Reported measurements

Q: What unit cell has been measured for CsPbI3 (orthorhombic)?
A: a = 10.434 Å, b = 4.79 Å, c = 17.761 Å.

Task: give the experimental result for Na2Mg3Al2Si8O22(OH)2 (glaucophane, I2/m setting).
Answer: unit cell a = 9.76 Å

Task: give the experimental result for SrB8O13.
Answer: unit cell a = 8.408 Å, b = 16.672 Å, c = 13.901 Å

Q: What unit cell has been measured for HCa2Nb3O10 (powder, CsCa2Nb3O10 type)?
A: a = 3.85 Å, c = 14.379 Å.

Task: give the experimental result for Sm2PbSe4 (cubic).
Answer: unit cell a = 8.909 Å

Task: give the experimental result for BaFe12O19.
Answer: unit cell a = 5.89 Å, c = 23.22 Å

Q: What unit cell has been measured for Yb2Ni21B6 (Fm-3m, 298 K)?
A: a = 10.636 Å.

Q: What unit cell has been measured for Ti2TlC?
A: c = 13.98 Å.

Task: give the experimental result for Ba2NiF6 (I422, Bi2NbO5F type).
Answer: unit cell a = 4.054 Å, c = 16.341 Å

Task: give the experimental result for Sr1.9Mg0.05Eu0.05Si5N8 (powder).
Answer: unit cell a = 5.701 Å, b = 6.793 Å, c = 9.313 Å

Task: give the experimental result for CaCe2(CO3)3F2 (R3, parisite, natural mineral with mixed rare earths, ordered structure).
Answer: unit cell a = 7.176 Å, c = 84.11 Å

Task: give the experimental result for AuBe5 (AuBe5 type).
Answer: unit cell a = 6.7 Å

Q: What unit cell has been measured for Ca0.18Mg0.78Fe1.04Si2O6 (high pigeonite, 1233 K)?
A: a = 9.858 Å, b = 9.053 Å, c = 5.329 Å.

Q: What unit cell has been measured for K2Sn(NH2)6 (R-3m, powder)?
A: a = 6.39 Å, c = 19.601 Å.

Q: What unit cell has been measured for CaMn2Al10 (CaCr2Al10 type, tetragonal)?
A: a = 12.845 Å, c = 5.134 Å.

Task: give the experimental result for Ca2CuAl(AsO4)(AsO3(OH))2(OH)2(H2O)5 (joteite).
Answer: unit cell a = 6.053 Å, b = 10.233 Å, c = 12.911 Å